{"formula": "NbB2 (P6/mmm, ε, AlB2 type)", "source": "experimental", "melting point [°C]": 2900}
{"formula": "Zn (99.995% purity)", "source": "experimental", "melting point [°C]": 419.53}
{"formula": "CaCl2(H2O)4 (incongruent)", "source": "experimental", "melting point [°C]": 45.3}
{"formula": "MgSO4(H2O)7", "source": "experimental", "melting point [°C]": 48.5}
{"formula": "NaAl11O17", "source": "experimental", "melting point [°C]": 1923}
{"formula": "DyB66", "source": "experimental", "melting point [°C]": 2150}
{"formula": "NH2OH (solid)", "source": "experimental", "melting point [°C]": 33.1}
{"formula": "NbC", "source": "experimental", "melting point [°C]": 3550}
{"formula": "Tl4SeCl4", "source": "experimental", "melting point [°C]": 442}
{"formula": "UO2", "source": "experimental", "melting point [°C]": 2816}
{"formula": "Ti3Sn", "source": "experimental", "melting point [°C]": 1670}
{"formula": "LaI3", "source": "experimental", "melting point [°C]": 768}
{"formula": "Na2HPO3(H2O)5 (orthorhombic)", "source": "experimental", "melting point [°C]": 53}
{"formula": "K", "source": "experimental", "melting point [°C]": 60}
{"formula": "Ta2Co (incongruent)", "source": "experimental", "melting point [°C]": 1800}
{"formula": "CaMgSi2O6 (C2/c, diopside, synthetic)", "source": "experimental", "melting point [°C]": 1395}
{"formula": "Al2BaO4", "source": "experimental", "melting point [°C]": 1811}
{"formula": "Nb2O5", "source": "experimental", "melting point [°C]": 1470}
{"formula": "BaB4O7 (congruent)", "source": "experimental", "melting point [°C]": 910}
{"formula": "NbC", "source": "experimental", "melting point [°C]": 3490}
{"formula": "Pd3Be2 (incongruent (peritectic))", "source": "experimental", "melting point [°C]": 1170}
{"formula": "NiO (bunsenite)", "source": "experimental", "melting point [°C]": 1985}
{"formula": "KBiP2Se6", "source": "experimental", "melting point [°C]": 554}
{"formula": "Bi (rounded to nearest 10 C)", "source": "experimental", "melting point [°C]": 270}
{"formula": "RbGaCl4", "source": "experimental", "melting point [°C]": 345}
{"formula": "N2H4(H3PO3)", "source": "experimental", "melting point [°C]": 36}
{"formula": "Yb2SnS4 (orthorhombic, incongruent)", "source": "experimental", "melting point [°C]": 1067}
{"formula": "MoOCl3", "source": "experimental", "melting point [°C]": 310}
{"formula": "MgCr2O4 (Fd-3m, spinel, approximate)", "source": "experimental", "melting point [°C]": 2400}
{"formula": "Cu2O", "source": "experimental", "melting point [°C]": 1233}
{"formula": "Fe", "source": "experimental", "melting point [°C]": 1530}
{"formula": "Pd17Te4 (incongruent)", "source": "experimental", "melting point [°C]": 770}